Laboratory data

[measured] V (0 K): cohesive energy = 5.24 eV per atom
[measured] Pd (0 K): cohesive energy = 3.94 eV per atom
[measured] In (heat of sublimation at 298 K, 298 K): cohesive energy = 2.49 eV per atom
[measured] Fe3O4 (heat of atomization of crystalline solid): cohesive energy = 5 eV per atom
[measured] ReCl3: cohesive energy = 3.65 eV per atom
[measured] Cu: cohesive energy = 3.529 eV per atom
[measured] Pb (heat of sublimation at 298 K, 298 K): cohesive energy = 2.01 eV per atom
[measured] Nb (corrected to 0 K, 0 K): cohesive energy = 7.44 eV per atom